Laboratory data

When Co0.92Fe0.08 (Fm-3m, fcc) is measured, the magnetic order is ferromagnetic.

When Lu2Fe14B is measured, the magnetic order is ferromagnetic.

Researchers measured Ce2Rh0.7Co0.3Si3 (polycrystal, AlB2-derived hexagonal) and found that its magnetic order is antiferromagnetic.

Researchers measured CuNMn3 (tetragonal, complex noncollinear order) and found that its magnetic order is ferrimagnetic.

Researchers measured MnS (F-43m, B3 (sphalerite), third kind ordering) and found that its magnetic order is antiferromagnetic.

When Ba2MgOsO6 (Fm-3m, double perovskite) is measured, the magnetic order is antiferromagnetic.

Researchers measured CePt3Si (coexists with superconductivity at lower temperature) and found that its magnetic order is antiferromagnetic.

Researchers measured Pt0.695Fe0.305 (k = [1/2 0 0] structure) and found that its magnetic order is antiferromagnetic.